Laboratory data

- FeAs2 (lollingite, perpendicular to elongation): Vickers hardness (experimental) 486 kgf/mm²
- Al2O3 (ceramic, HV0.1 load, >99% pure): Vickers hardness (experimental) 1900 kgf/mm²
- SiO2 (amorphous, vitreous silica, approximate): Vickers hardness (experimental) 750 kgf/mm²
- Co16Fe28Ni28Cr28 (polycrystal, fcc, base metal before friction stir welding, approximate): Vickers hardness (experimental) 150 kgf/mm²
- Rh (fcc, annealed): Vickers hardness (experimental) 101 kgf/mm²
- Al2Ca (423 K): Vickers hardness (experimental) 350 kgf/mm²
- Al2O3 (ceramic, white cutting-tool ceramic, 1 kg load, 10 s, 1273 K): Vickers hardness (experimental) 780 kgf/mm²
- MoSi2 (polycrystal, spray-formed, as sprayed): Vickers hardness (experimental) 1201 kgf/mm²
- Al2O3 (ceramic, >99.8% purity, grain size 1.75 um): Vickers hardness (experimental) 2000 kgf/mm²
- Mg (approximate value): Vickers hardness (experimental) 40 kgf/mm²
- Si3N4 (ceramic, hot-pressed, commercial ceramic, 298 K): Vickers hardness (experimental) 1421 kgf/mm²
- BiTe (P-3m1, tsumoite, 100 g load): Vickers hardness (experimental) 59 kgf/mm²